According to lab measurements, Ag (electrolytically polished) has a Vickers hardness of 26 kgf/mm².

According to lab measurements, TiZrHf has a Vickers hardness of 211 kgf/mm².

In the laboratory, Mo (300 K) shows a Vickers hardness of 171 kgf/mm².

According to lab measurements, B4C (approximate value, abrasive grain) has a Vickers hardness of 2900 kgf/mm².